Cr3C2 (Cr3C2 type (D5_10), Pbnm setting) was studied experimentally, and its unit cell equals a = 11.48 Å, b = 5.53 Å, c = 2.83 Å.

As measured, NbC0.884 (fcc, 771 K) is found to have a unit cell of a = 4.483 Å.

V0.99Re0.01O2 (powder, M1 (monoclinic, MoO2 type), 295 K) was studied experimentally, and its unit cell equals a = 5.751 Å, b = 4.53 Å, c = 5.386 Å.

CoBr2(H2O)2 was studied experimentally, and its unit cell equals a = 7.63 Å, b = 8.77 Å, c = 3.765 Å.